When Ni2P (P-62m, Ni2P type, annealed at 880 C, multiphase sample) is measured, the unit cell is c = 3.391 Å.
Researchers measured CaAl12O19 and found that its unit cell is a = 5.55 Å, c = 21.87 Å.
Researchers measured CrHo2S4 (orthorhombic) and found that its unit cell is a = 12.632 Å, b = 12.563 Å, c = 7.584 Å.
When CeCo3H4 (PuNi3 type) is measured, the unit cell is a = 4.956 Å, c = 32.69 Å.
When CuTe (CuTe type) is measured, the unit cell is a = 3.16 Å, b = 4.08 Å, c = 6.93 Å.
Researchers measured ScCd3 (P63/mmc, Ni3Sn type) and found that its unit cell is a = 6.33 Å.
Researchers measured Mg(UO2)2(AsO4)2(H2O)10 (P42/n, novacekite II) and found that its unit cell is a = 7.16 Å, c = 20.19 Å.
When H2Ca5(AsO4)4(H2O)4 (sainfeldite) is measured, the unit cell is a = 18.64 Å, b = 9.81 Å, c = 10.12 Å.
Researchers measured Sr2Sb (I4/mmm) and found that its unit cell is a = 5 Å, c = 17.41 Å.
When As2Te3 (monoclinic) is measured, the unit cell is a = 14.4 Å, b = 4.05 Å, c = 9.92 Å.
When Al13Co4 (monoclinic tau^3-Al13Co4) is measured, the unit cell is a = 64 Å, b = 8.1 Å, c = 52 Å.
Researchers measured SiP2 (r', related to GeAs2 type with doubled b axis) and found that its unit cell is a = 13.64 Å, b = 20.06 Å, c = 3.51 Å.